Experimental results

- SiO2 (at 589 nm, α-quartz, single value listed): refractive index (experimental) 1.55
- SrAl3(PO4)2(OH)5(H2O) (R-3m, at 589 nm, goyazite, natural, Brazil, in the basal plane): refractive index (experimental) 1.6294
- PbCrO4 (at 589 nm, crocoite, single value for anisotropic crystal): refractive index (experimental) 2.36
- Be3Al2Si6O18 (P6/mcc, at 589 nm, beryl, along c): refractive index (experimental) 1.5674
- Cu (at 124 nm): refractive index (experimental) 1.04
- C (film, at 1500 nm, indicative): refractive index (experimental) 2.095
- AlO(OH) (at 589 nm, diaspore, single representative index of anisotropic mineral): refractive index (experimental) 1.72
- Na2HAsO4(H2O)12 (at 535 nm, middle principal value): refractive index (experimental) 1.4527